Laboratory data

## BeBr2
Experimental results
melting point: 487.8 °C

## K2CoF4
Experimental results
melting point: 858 °C

## TiOs (Pm-3m, CsCl, congruent)
Experimental results
melting point: 2160 °C

## ZrN (face centered cubic)
Experimental results
melting point: 2980 °C